[measured] W ((112) face): work function = 4.69 eV
[measured] Ho2O3 (apparent, from Richardson plot): work function = 2.3 eV
[measured] Cr (bcc): work function = 4.37 eV
[measured] BaB6 (Richardson constant 16 A/cm2K2): work function = 3.45 eV
[measured] Tl (polycrystal, not well substantiated): work function = 3.84 eV
[measured] Re: work function = 5 eV
[measured] Al (Al gate in Al-SiO2-Si structure): work function = 4.1 eV
[measured] Rb: work function = 2.3 eV
[measured] Pd (polycrystal, from Richardson plot): work function = 4.9 eV
[measured] VC (film, coating on W, 1300 to 2000 K): work function = 3.85 eV
[measured] Nb (Im-3m, polycrystal, bcc, mean of published values): work function = 4.3 eV
[measured] Rb (relatively uncertain value): work function = 2.16 eV